Values from experiment

## BaSnO3 (ceramic, cubic)
Measured results
shear modulus: 100 GPa

## MnO (manganosite, 298 K)
Measured results
shear modulus: 69 GPa

## Sr(NO3)2 (Hill average of single-crystal elastic constants, 293 K)
Measured results
shear modulus: 12 GPa

## TiO2 (isotropic average from single-crystal elastic constants, 298 K)
Measured results
shear modulus: 112 GPa

## Ce
Measured results
shear modulus: 12 GPa

## W (bcc, same maximum and minimum over directions)
Measured results
shear modulus: 151 GPa

## La (α, 298 K)
Measured results
shear modulus: 14 GPa

## Ti2SC
Measured results
shear modulus: 125 GPa

## Ni
Measured results
shear modulus: 77 GPa

## Al5SiO9.5 (Pbam, mullite, isotropic average)
Measured results
shear modulus: 88 GPa

## Li (low reliability, 83 K)
Measured results
shear modulus: 4.2 GPa

## Fe
Measured results
shear modulus: 84 GPa